## HfO2 (Fm-3m, fluorite, for Hf-O)
Measured results
bond length: 2.22 Å

## Ba6Ti17O40 (C2/c, average around Ti(1) site, for Ti-O)
Measured results
bond length: 1.977 Å

## SrZrO3 (perovskite, for Zr-O)
Measured results
bond length: 2.05 Å

## Gd (α, hP2, for Gd-Gd, 298 K)
Measured results
bond length: 3.572 Å